Measurements on CuSbS2 (not thermally treated, after in vacuo surface cleaning, residual Na and oxide) yield an ionisation energy of 4.98 eV. Measurements on Cu2O (photoemission threshold) yield an ionisation energy of 5.15 eV. Measurements on GaAs ((100) face, average over various surface reconstructions) yield an ionisation energy of 5.54 eV. Measurements on Cs3Sb (film, photoelectric threshold energy) yield an ionisation energy of 2.05 eV. Measurements on ZnTe (photothreshold) yield an ionisation energy of 5.76 eV. Measurements on SnO (film, p-type, measured in air) yield an ionisation energy of 4.65 eV. By experiment, one obtains for AlSb (photothreshold) an ionisation energy of 5.22 eV. Measurements on TiO2 yield an ionisation energy of 7.3 eV. By experiment, one obtains for MgO (film, valence band top from Auger neutralization with He ions; called work function in source) an ionisation energy of 7.1 eV. Measurements on Zn2SnO4 yield an ionisation energy of 7.94 eV. Measurements on CdSe ((110) face, 1x1 surface) yield an ionisation energy of 6.62 eV. Measurements on SnO2 (film, 20% Mg-doped, spin-coated) yield an ionisation energy of 8.85 eV. Measurements on AgBr yield an ionisation energy of 6.6 eV. Measurements on GaAs (vacuum-cleaved surface) yield an ionisation energy of 5.47 eV. Measurements on Ge (photoemission threshold) yield an ionisation energy of 4.9 eV. Measurements on InP (photothreshold) yield an ionisation energy of 5.69 eV.